Laboratory data

formula, source, diffusion prefactor D0 [cm²/s]
"Mo (Im-3m, bcc, for N)", experimental, 0.023
"Al3Fe (polycrystal, for Al, 823 to 873 K)", experimental, 0.00089
"RbCl (for Rb, 840 to 970 K)", experimental, 33.3
"U (gamma, for U, 1073 to 1323 K)", experimental, 0.0018
"Cu (for H, 573 to 1073 K)", experimental, 0.00226
"K (bcc, second term of two-exponential fit, for K)", experimental, 1
NaCl (for Ni), experimental, 0.02
"Fe3Al (Fm-3m, D0_3, approximate composition, for Fe)", experimental, 3300
"GaAs (for O, 973 to 1173 K)", experimental, 0.002
"CoO (chemical diffusion coefficient, for Co, 1273 to 1524 K)", experimental, 0.0066
"KCl (for Cu, 620 to 920 K)", experimental, 10.6
"Ca9NaMg(PO4)7 (merrillite, radiogenic 4He, natural meteoritic sample, for He)", experimental, 0.0374
"Sn (body-centred tetragonal, for Sn, along c, 433 to 501 K)", experimental, 7.7
"Th (Im-3m, β, bcc, for N)", experimental, 0.0032
"Fe0.9944Al0.0056 (for Fe, 973 to 1173 K)", experimental, 0.17
"Ti (Im-3m, β, below about 1200 C, for Cr)", experimental, 0.0074
"Ag (lattice self-diffusion, for Ag)", experimental, 0.9
"Zn (240 C to melting point, for Zn, along c)", experimental, 0.13
"Y (P63/mmc, hcp, for C)", experimental, 0.2
"Ge (substitutional diffusion, for Cu, 873 to 973 K)", experimental, 0.04
"Ni (for D, 623 to 923 K)", experimental, 0.0048
"Si (neutral-vacancy component only, for As)", experimental, 0.066
"Ag0.513Mg0.487 (Pm-3m, B2, for Ag, 773 to 973 K)", experimental, 0.38
"Ni0.99W0.01 (chemical interdiffusion, for W, 1273 to 1589 K)", experimental, 2.24